Experimental results

According to lab measurements, CuCrTiS4 (Fd-3m, spinel) has a Curie-Weiss temperature of 4 K.
According to lab measurements, PrNi2B2C has a Curie-Weiss temperature of -22 K.
In the laboratory, MnTe2 (Curie-Weiss fit above 300 K) shows a Curie-Weiss temperature of -528 K.
According to lab measurements, Fe2O3 (R-3c, hematite) has a Curie-Weiss temperature of -2940 K.
According to lab measurements, Nd2B5 (monoclinic) has a Curie-Weiss temperature of 14 K.
According to lab measurements, Co0.006Cu0.994 has a Curie-Weiss temperature of -38 K.
According to lab measurements, GdCo3B2 has a Curie-Weiss temperature of 75 K.
According to lab measurements, TlFe3(SO4)2(OH)6 (jarosite) has a Curie-Weiss temperature of -838 K.
In the laboratory, ErTiO3 (along c) shows a Curie-Weiss temperature of 27.9 K.
According to lab measurements, CeRuSn3 (Pm-3n, Pr3Rh4Sn13 type, Curie-Weiss fit above 100 K) has a Curie-Weiss temperature of -38 K.
According to lab measurements, CeGa2 (P6/mmm, AlB2 type, fit above about 73 K) has a Curie-Weiss temperature of -18 K.
In the laboratory, KFe3(SO4)2(OH)6 (R-3m, jarosite) shows a Curie-Weiss temperature of -663 K.